Experimental results

- Pt (Fm-3m, fcc, 273 to 1173 K): linear thermal expansion coefficient (experimental) 9.94 10⁻⁶/K
- HBr (III, along b, 100 K): linear thermal expansion coefficient (experimental) 370 10⁻⁶/K
- Ni (1173 K): linear thermal expansion coefficient (experimental) 16.2 10⁻⁶/K
- Co0.966W0.034 (90Co-10W by weight, well-annealed, provisional value, 293 K): linear thermal expansion coefficient (experimental) 11.7 10⁻⁶/K
- Y2SiO5 (monoclinic C, along b): linear thermal expansion coefficient (experimental) 6.9 10⁻⁶/K
- CrOBr (FeOCl type, along a, 78 to 300 K): linear thermal expansion coefficient (experimental) 3 10⁻⁶/K
- (ZrO2)0.98(Y2O3)0.02 (polycrystal, tetragonal, 298 to 1073 K): linear thermal expansion coefficient (experimental) 10.4 10⁻⁶/K
- Cu (fcc): linear thermal expansion coefficient (experimental) 16.7 10⁻⁶/K
- ScN (293 to 1343 K): linear thermal expansion coefficient (experimental) 8.4 10⁻⁶/K
- Yb2O3 (273 to 1273 K): linear thermal expansion coefficient (experimental) 8.2 10⁻⁶/K
- Sb (293 K): linear thermal expansion coefficient (experimental) 12 10⁻⁶/K
- Re (in the basal plane, 293 to 1200 K): linear thermal expansion coefficient (experimental) 7 10⁻⁶/K